Measurements on AlAs yield an elastic constant C44 of 59 GPa.

Measurements on BaF2 yield an elastic constant C44 of 24.9 GPa.

Measurements on Ni (Fm-3m, fcc) yield an elastic constant C44 of 124.2 GPa.

Measurements on W yield an elastic constant C44 of 160 GPa.

By experiment, one obtains for RbCl (181 K) an elastic constant C44 of 4.79 GPa.

By experiment, one obtains for ZrC0.91 (adiabatic, 298 K) an elastic constant C44 of 159 GPa.

By experiment, one obtains for NiSO4(H2O)7 (orthorhombic, 298 K) an elastic constant C44 of 9.1 GPa.

Measurements on PbMoO4 yield an elastic constant C44 of 26.7 GPa.

By experiment, one obtains for Au (Fm-3m, fcc, 298 K) an elastic constant C44 of 42 GPa.

Measurements on Bi (R-3m, α-As type) yield an elastic constant C44 of 11.5 GPa.

Measurements on GaAs (F-43m, zincblende, 77 K) yield an elastic constant C44 of 59.9 GPa.

Measurements on LiCl (Fm-3m, rock-salt, 298 K) yield an elastic constant C44 of 24.6 GPa.

By experiment, one obtains for MgO (adiabatic, 77.35 K) an elastic constant C44 of 157.58 GPa.

Measurements on Si (298 K) yield an elastic constant C44 of 79 GPa.

Measurements on RbBr (Fm-3m, rock salt) yield an elastic constant C44 of 3.85 GPa.

By experiment, one obtains for Ti0.7834Nb0.1514Zr0.0257Sn0.0395 (Im-3m, β (bcc), composition converted from wt%) an elastic constant C44 of 35.9 GPa.

Measurements on V (cubic, 300 K) yield an elastic constant C44 of 43.15 GPa.

By experiment, one obtains for Zn (P63/mmc, hcp, 298 K) an elastic constant C44 of 37.9 GPa.

By experiment, one obtains for SiC (α, 298 K) an elastic constant C44 of 168 GPa.

By experiment, one obtains for Fe (α, bcc, 298 K) an elastic constant C44 of 116 GPa.

By experiment, one obtains for Ag (cubic, 298 K) an elastic constant C44 of 45.4 GPa.

Measurements on SmAlO3 (orthorhombic perovskite, orthorhombic axes, Pbnm setting) yield an elastic constant C44 of 152 GPa.

Measurements on Pd yield an elastic constant C44 of 71 GPa.

Measurements on TeO2 (tetragonal, 298 K) yield an elastic constant C44 of 24.4 GPa.